Measured properties

Q: What density has been measured for ZnS?
A: 4030 kg/m³.